Measured properties

composition	activation energy of diffusion (measured) [eV]
W (for Th)	5.2
GaAs (Be concentration below 1e19 cm-3, for Be)	1.9
Si (singly negative defect contribution to intrinsic diffusivity, for As)	4.1
Si (interstitial Li, for Li)	0.66